UPt has no energy gap: it is a metal.

URh₂Ge₂ has no energy gap: it is a metal.

For U₆Ni, the energy gap is zero.

UMn₂ is a metal, with no energy gap.

With an energy gap of approximately 2.1 eV, uranium(IV) oxide is a semiconductor.

The energy gap of URu₄B₄ is 0 eV, as it is metallic.